Reported measurements

CaZrO3 | experimental | static permittivity 23
ThO2 (ceramic, dense-sintered) | experimental | static permittivity 17
Si3N4 (at 1 MHz, 298 K) | experimental | static permittivity 6
PbNb2O6 (ceramic, poled, along poling axis, constant stress) | experimental | static permittivity 300
CdS (P63mc, wurtzite, unclamped, along c) | experimental | static permittivity 10.33
CuCl (F-43m, sphalerite) | experimental | static permittivity 7.9
Ba4Nd8.33HoTi18O54 (ceramic, at 4.7 GHz) | experimental | static permittivity 79.3
Ba4Sm6.5333Nd2.8Ti17.1Sn0.9O54 (ceramic, at 4.2 GHz) | experimental | static permittivity 77
InSb (table mostly at 300 K) | experimental | static permittivity 17.88
Bi0.34Pb0.66Sc0.34Ti0.66O3 (film, perovskite, (100)-oriented sol-gel film, loss 5%) | experimental | static permittivity 1200
MgF2 (P42/mnm) | experimental | static permittivity 5.5
AlN (microwave) | experimental | static permittivity 8.8